Experimental results

Mg2Al4Si5O18 (298 K) by measurement -> formation enthalpy -9113.2 kJ/mol
Na2B8O13 (298 K) by measurement -> formation enthalpy -5902.8 kJ/mol
FeBr3 (298 K) by measurement -> formation enthalpy -267.4 kJ/mol
CuBr (298 K) by measurement -> formation enthalpy -105.02 kJ/mol
KNO3 (niter, 298 K) by measurement -> formation enthalpy -494.5 kJ/mol
NaCl (298 K) by measurement -> formation enthalpy -412.8 kJ/mol
ReGe2 by measurement -> formation enthalpy -8.37 kJ/mol
CaSO4(H2O)0.5 (bassanite, 298 K) by measurement -> formation enthalpy -1576.7 kJ/mol
ErI3 (298 K) by measurement -> formation enthalpy -586.2 kJ/mol
NaF (villiaumite) by measurement -> formation enthalpy -576.6 kJ/mol
MnO2 (amorphous) by measurement -> formation enthalpy -502.5 kJ/mol
UO2 (298 K) by measurement -> formation enthalpy -1086.5 kJ/mol
TaF5 (MoF5 type) by measurement -> formation enthalpy -1904 kJ/mol
Sc2S3 (298 K) by measurement -> formation enthalpy -1171.5 kJ/mol
La(OH)3 (298.15 K) by measurement -> formation enthalpy -1410 kJ/mol
ZnF2 (tetragonal) by measurement -> formation enthalpy -764 kJ/mol
ZrC (Fm-3m, B1, 298 K) by measurement -> formation enthalpy -196.6 kJ/mol
La2S3 (298 K) by measurement -> formation enthalpy -1221.7 kJ/mol
TiN0.86 (298 K) by measurement -> formation enthalpy -290 kJ/mol
Cu2SnS3 (from measured reaction enthalpy plus reference data, 298 K) by measurement -> formation enthalpy -263.79 kJ/mol
BN (P63/mmc, hexagonal, B12 type, 298 K) by measurement -> formation enthalpy -253.9 kJ/mol
ZrO2 (monoclinic, 298 K) by measurement -> formation enthalpy -1094.3 kJ/mol
KNH2 by measurement -> formation enthalpy -130 kJ/mol
Ga2O3 (298.15 K) by measurement -> formation enthalpy -1089 kJ/mol
CuSO4 (Pnma, orthorhombic, 298 K) by measurement -> formation enthalpy -771 kJ/mol
MgSO4(H2O)7 (orthorhombic, 298 K) by measurement -> formation enthalpy -3383.6 kJ/mol
CrO1.98 (298 K) by measurement -> formation enthalpy -582.8 kJ/mol
S (β (monoclinic)) by measurement -> formation enthalpy 0.3 kJ/mol
NaAlSi3O8 (high albite, 298.15 K) by measurement -> formation enthalpy -3921.6 kJ/mol
SmN (Fm-3m, rock salt) by measurement -> formation enthalpy -330 kJ/mol
ReO2 (cubic, 298 K) by measurement -> formation enthalpy -400 kJ/mol
Ag2Ga20S31 (298 K) by measurement -> formation enthalpy -5169 kJ/mol